Reported measurements

## Na (Im-3m, bcc, low-temperature limit, calorimetric, 0 K)
Measured results
Debye temperature: 152 K

## BN (F-43m, zincblende, low-temperature limit, elastic)
Measured results
Debye temperature: 1930 K

## TiC (elastic)
Measured results
Debye temperature: 940 K

## Sr8Zn8Ge38 (powder, diffraction)
Measured results
Debye temperature: 270 K

## Ga (orthorhombic, at T about half the Debye temperature, calorimetric)
Measured results
Debye temperature: 240 K

## Al (room temperature fit, calorimetric, 298 K)
Measured results
Debye temperature: 390 K

## V3Ga0.5Sn0.5 (Pm-3n, beta-W, Sn site, from high-temperature recoil-free fraction slope)
Measured results
Debye temperature: 276 K

## LiF (extrapolated to 0 K, calorimetric, 0 K)
Measured results
Debye temperature: 737 K

## Ni (fcc)
Measured results
Debye temperature: 456 K

## ZnS
Measured results
Debye temperature: 315 K

## Cl2 (solid, from low-temperature heat capacity, calorimetric)
Measured results
Debye temperature: 115 K

## Zn (elastic)
Measured results
Debye temperature: 312 K

## Ir ((110) face, effective bulk value, high-energy LEED limit, diffraction)
Measured results
Debye temperature: 310 K

## LiF (from measured elastic constants extrapolated from 4.2 K to 0 K, elastic, 0 K)
Measured results
Debye temperature: 734 K

## Na (from low-temperature heat capacity, calorimetric)
Measured results
Debye temperature: 158 K

## PbF2 (Fm-3m, β)
Measured results
Debye temperature: 218 K

## Zn (P63/mmc, hcp, calorimetric)
Measured results
Debye temperature: 240 K

## Be (moderate-temperature value)
Measured results
Debye temperature: 1000 K

## Ho
Measured results
Debye temperature: 191 K

## PbSe (cubic)
Measured results
Debye temperature: 144 K

## Th (low-temperature limit, calorimetric)
Measured results
Debye temperature: 163 K

## MoC0.42 (β-Mo2C, hexagonal L3', carbon disordered, calorimetric)
Measured results
Debye temperature: 492 K

## CsAl(SO4)2(H2O)12 (cubic, Hill average of room-temperature constants, elastic, 298 K)
Measured results
Debye temperature: 315.2 K

## AlSb
Measured results
Debye temperature: 294 K